Values from experiment

compound	unit cell (measured)
VO2 (VO2 (B))	b = 3.702 Å
Bi0.94Sm0.06Fe0.98Mn0.02O3 (R3c, film, hexagonal axes, nominal composition, coexisting with Pnma phase)	a = 5.58 Å, c = 13.67 Å
Cs2Sn2Se5(H2O)1 (orthorhombic)	a = 12.05 Å, b = 12.405 Å, c = 9.426 Å
RbSn2(PO4)3 (R-3, NASICON type, 298 K)	a = 8.34 Å, c = 24.007 Å
Ru0.392Rh0.608 (ε, annealed at 1700 °C, coexisting with α phase)	a = 2.705 Å, c = 4.315 Å
Fe0.5Rh0.5 (fcc, metastable, quenched, 298 K)	a = 3.738 Å
Ba7CuFe6F34	a = 16.982 Å, b = 11.372 Å, c = 7.663 Å
U2N2P (P-3m1, hexagonal La2O3 type)	c = 6.552 Å
LaFeO3 (orthorhombic)	a = 5.569 Å
SrCe(CO3)2(OH)(H2O) (ancylite)	a = 5.062 Å, b = 8.586 Å, c = 7.303 Å
RuNb (β'' martensite, monoclinic, low-temperature phase)	a = 8.1 Å
NiP2 (NiP2 type)	a = 6.37 Å, b = 5.617 Å, c = 6.073 Å
Cd (film, hexagonal, 1936 data, probably old angstrom (kX) scale, 382 K)	a = 2.978 Å
Ca2SiO4 (γ, olivine, 298 K)	a = 5.091 Å, c = 6.782 Å
Ba2MnUO6 (Fm-3m, (NH4)3FeF6 type)	a = 8.52 Å
CsIO3 (cubic perovskite, doubled cell)	a = 9.324 Å